- ZrAl3: thermal conductivity (measured) 42 W/(m K)
- Cu (Fm-3m, polycrystal, fcc, annealed, 99.9% commercial purity): thermal conductivity (measured) 385 W/(m K)
- RhAs3 (skutterudite, 300 K): thermal conductivity (measured) 10 W/(m K)
- SiO2 (amorphous, fused silica, 373 K): thermal conductivity (measured) 1.6 W/(m K)
- BeO (ceramic, 373 K): thermal conductivity (measured) 220 W/(m K)
- Cu (commercial purity, oxygen-bearing, 293 K): thermal conductivity (measured) 390 W/(m K)
- Dy (in the basal plane, 300 K): thermal conductivity (measured) 10 W/(m K)
- SiO2 (amorphous, fused quartz, 500 K): thermal conductivity (measured) 1.6 W/(m K)